{"formula": "Al (approximate value)", "source": "experimental", "shear modulus [GPa]": 26}